Experimental results

## CaSiO3 (pseudowollastonite, 1073 K)
Measured results
volume thermal expansion coefficient: 36 10⁻⁶/K

## H2O (P63/mmc, ice Ih, 73.15 K)
Measured results
volume thermal expansion coefficient: 13 10⁻⁶/K

## CaO (300 K)
Measured results
volume thermal expansion coefficient: 30.4 10⁻⁶/K

## TiO2 (P42/mnm, rutile)
Measured results
volume thermal expansion coefficient: 32 10⁻⁶/K

## Ca5(PO4)3F (apatite, 298 to 1100 K)
Measured results
volume thermal expansion coefficient: 33.4 10⁻⁶/K

## KAlSi3O8 (microline, 1073 K)
Measured results
volume thermal expansion coefficient: 23 10⁻⁶/K

## Cu (600 K)
Measured results
volume thermal expansion coefficient: 57 10⁻⁶/K

## Ca (three times linear coefficient)
Measured results
volume thermal expansion coefficient: 66 10⁻⁶/K

## Sn (solid near melting point)
Measured results
volume thermal expansion coefficient: 95 10⁻⁶/K

## Te (298 K)
Measured results
volume thermal expansion coefficient: 50.4 10⁻⁶/K

## S (native sulphur, 286.4 to 323.5 K)
Measured results
volume thermal expansion coefficient: 223 10⁻⁶/K

## Al2SiO5 (P-1, kyanite)
Measured results
volume thermal expansion coefficient: 25.4 10⁻⁶/K

## CaMgSi2O6 (diopside, monoclinic pyroxene, mean, up to 400 C)
Measured results
volume thermal expansion coefficient: 28 10⁻⁶/K

## KI (mean over range, 89 to 194 K)
Measured results
volume thermal expansion coefficient: 116 10⁻⁶/K

## ZnF2 (P42/mnm, rutile, 293 to 423 K)
Measured results
volume thermal expansion coefficient: 34 10⁻⁶/K

## NaCl (halite, 298 K)
Measured results
volume thermal expansion coefficient: 114.7 10⁻⁶/K